- Fe4(Fe(CN)6)3(H2O)14 (Prussian blue): Curie temperature (experimental) 5.5 K
- CuNi0.5Mn1.5O4 (spinel): Curie temperature (experimental) 150 K
- TmFe0.8Ni0.2O2.8F0.2: Curie temperature (experimental) 615 K
- TbFe4B4 (R1+eFe4B4 tetragonal (eta phase), approximate formula, slight rare-earth excess): Curie temperature (experimental) 16 K
- Tb5Si2Ge2 (O(I), extrapolated; O(I) phase field-induced above its structural transition): Curie temperature (experimental) 200 K
- Ni45Co5Mn31Al19 (polycrystal, melt-spun ribbon, L2_1 and 10M phases coexisting): Curie temperature (experimental) 290 K
- Mn3.4Ge: Curie temperature (experimental) 870 K
- Pr0.65Sr0.35MnO3 (Pnma, polycrystal, perovskite): Curie temperature (experimental) 295 K
- Co2MnSi (Fm-3m, full Heusler L21, approximate): Curie temperature (experimental) 980 K
- MnFe2O4 (Fd-3m, polycrystal, spinel): Curie temperature (experimental) 561 K
- MnAl (L1_0): Curie temperature (experimental) 650 K
- Sr1.1La0.6Ba0.3FeMoO6 (Fm-3m, polycrystal, cubic double perovskite): Curie temperature (experimental) 420 K
- PbCo0.5W0.5O3: Curie temperature (experimental) 67 K
- YFe10Si2 (I4/mmm, ThMn12 type): Curie temperature (experimental) 540 K
- Pt0.99Fe0.01: Curie temperature (experimental) 6 K
- CuCr2Se4 (Fd-3m, spinel, approximate): Curie temperature (experimental) 440 K